Measured properties

When Zr0.86Mg0.14O1.86 (for O, 573 to 1073 K) is measured, the activation energy of ionic conduction is 31 kcal/mol. Researchers measured Zr0.9Y0.2O2.1 (for O, 573 to 1073 K) and found that its activation energy of ionic conduction is 26 kcal/mol. When LiAl11O17 (β-alumina, low-temperature region, for Li) is measured, the activation energy of ionic conduction is 4.3 kcal/mol. Researchers measured AgCl (fcc, for Ag) and found that its activation energy of ionic conduction is 8 kcal/mol. When Zr(LiPO4)2 (polycrystal, α, anhydrous, pressed disc, interlayer spacing 7.05 A, for Li) is measured, the activation energy of ionic conduction is 14 kcal/mol. When Ag2HgI4 (tetragonal, for Ag) is measured, the activation energy of ionic conduction is 16 kcal/mol. When KHF2 (same in alpha and beta phases, for H) is measured, the activation energy of ionic conduction is 21 kcal/mol. Researchers measured Zr0.89Ca0.11O1.89 (for O, 573 to 1093 K) and found that its activation energy of ionic conduction is 26 kcal/mol. When Ag6I4WO4 (for Ag) is measured, the activation energy of ionic conduction is 3.7 kcal/mol.